Laboratory data

| compound | magnetic order, experimental |
|---|---|
| Fe0.65Ni0.35 (Fm-3m, fcc) | ferromagnetic |
| Fe2O3 (hematite (α), canted) | antiferromagnetic |